Laboratory data

formula & method & resistivity [μΩ cm] \\
\hline
Yb & experiment & 28.6 \\
CeSi2 (293 K) & experiment & 408 \\
Sn (bulk metal, 293 K) & experiment & 11.5 \\
Zr0.76Fe0.24 (amorphous, sputtered, 298 K) & experiment & 190 \\
Pd (Fm-3m, fcc, 298 K) & experiment & 9.96 \\
Ag0.247Pd0.753 (400 K) & experiment & 38.8 \\
C (P63/mmc, graphite, conductivity, in the basal plane) & experiment & 40 \\
Pu0.965Ga0.035 (δ, 473 K) & experiment & 108 \\
Cu (573 K) & experiment & 3.4 \\
Pa (300 K) & experiment & 15 \\
Cu (pure, 298 K) & experiment & 1.678 \\
Ta5Si3 (hexagonal) & experiment & 55 \\